TeVO4 (alpha, against Cu(I) source at 80 K, for Te, 80 K) | measured | isomer shift 0.73 mm/s
Li2SnF6 (relative to β-Sn, for Sn) | measured | isomer shift -3.15 mm/s